compound, source, heat of adsorption [kcal/mol]
"Mo ((110) face, beta state, for N2)", measured, 81
"Pd (metal-atom bond strength, relative to free gas atom, for O)", measured, 84
"Ni ((100) face, fcc, initial heat, low coverage, for CO)", measured, 30
"W (desorption energy, dilute layer, for Th)", measured, 177
"Pt ((111) face, for CO)", measured, 30
"Ir ((111) face, bond energy per adsorbed atom, for H)", measured, 63
"C (powder, graphite, graphitized carbon black Sterling MTG, isosteric, zero coverage, for C6H14)", measured, 10.1
"Re (atomically clean surface, for N)", measured, 145